Reported measurements

| composition | resistivity [μΩ cm], measured |
|---|---|
| MoSi2 (film, typical value for thermally formed silicide) | 100 |
| Sb (conductivity, 273 K) | 38.3 |
| Co (ideal bulk value, residual part excluded, 298 K) | 5.8 |
| Pd (293 K) | 10.82 |